Measured properties

By experiment, one obtains for Ba2(AlO2)4(SiO2)6(H2O)8 (at 589 nm, edingtonite, greatest principal value) a refractive index of 1.557.
By experiment, one obtains for Si (at 1000 nm, 298 K) a refractive index of 3.5.
By experiment, one obtains for CuO (at 589 nm, tenorite, single value given for biaxial crystal) a refractive index of 2.63.
Measurements on GaP yield a refractive index of 3.1.
By experiment, one obtains for As2S3 (amorphous, at 1600 nm, 298 K) a refractive index of 2.4356.
Measurements on ErLiF4 (I41/a, scheelite, in the basal plane) yield a refractive index of 1.464.
By experiment, one obtains for (ZrO2)0.85(Y2O3)0.15 (at 435.8 nm, cubic) a refractive index of 2.1783.
Measurements on Ta2O5 (film) yield a refractive index of 2.1491.
Measurements on Mg5(SiO4)2(OH)2 (P21/c, at 589 nm, hydroxyl-chondrodite, middle principal value) yield a refractive index of 1.642.
By experiment, one obtains for BeO (P63mc, at 589 nm, bromellite, in the basal plane) a refractive index of 1.719.
By experiment, one obtains for CaMgSi2O6 (diopside, single value for birefringent gem) a refractive index of 1.69.
By experiment, one obtains for Ca5Y2F16 (at 589 nm) a refractive index of 1.45.
Measurements on WO3 (film, at 550 nm, sputtered at -150 V substrate bias, weakly crystalline) yield a refractive index of 2.27.
Measurements on Si (amorphous, film, in infrared transparent range) yield a refractive index of 3.4.
By experiment, one obtains for NaAlSi2O6 (at 589 nm, jadeite, average for natural mineral, middle principal value) a refractive index of 1.66.
By experiment, one obtains for Si (film, at 1500 nm, indicative, varies with preparation) a refractive index of 3.635.
Measurements on CuPb(TeO3)2(H2O) (at 589 nm, choloalite) yield a refractive index of 2.04.
By experiment, one obtains for Cs2Mn(SO4)2(H2O)6 (P21/c, at 670.8 nm, Tutton salt, middle principal value, 298 K) a refractive index of 1.4936.
Measurements on NaOCN (at 589 nm, higher of two principal indices) yield a refractive index of 1.627.
Measurements on K2TiSi6O15 (at 589 nm, davanite, greatest principal value) yield a refractive index of 1.668.
Measurements on CaAlB3O7 (Cmme, at 589 nm, johachidolite, least principal value) yield a refractive index of 1.715.
Measurements on LiTaO3 (along c) yield a refractive index of 2.186.
By experiment, one obtains for H2O (at 589 nm, ice, along c, 269 K) a refractive index of 1.3133.
By experiment, one obtains for InAs (F-43m, zincblende, at photon energy near the band gap, 298 K) a refractive index of 3.5.
By experiment, one obtains for CaNd(CO3)2(OH)(H2O) (Pm, at 589 nm, calcioancylite-(Nd), least principal value) a refractive index of 1.66.
By experiment, one obtains for K3Eu(Si2O7) (type A, in the basal plane) a refractive index of 1.713.
By experiment, one obtains for SiO2 (amorphous, film, CVD from TEOS at 700 °C) a refractive index of 1.46.
By experiment, one obtains for SiO2 (amorphous, film, at 589 nm, sol-gel dip coating) a refractive index of 1.455.
By experiment, one obtains for W (film, at 550 nm, indicative, varies with preparation) a refractive index of 3.236.
By experiment, one obtains for Zn3(PO4)2(H2O)4 (at 589 nm, hopeite, least principal value) a refractive index of 1.589.
By experiment, one obtains for InSb (film, at 7300 nm) a refractive index of 4.
By experiment, one obtains for Fe2TiO5 (at 670.8 nm, pseudobrookite, natural mineral, middle principal value) a refractive index of 2.39.